Values from experiment

compound	bond length (experimental) [Å]
VO2 (metallic (M) phase, metallic phase, for V-O, 350 K)	1.92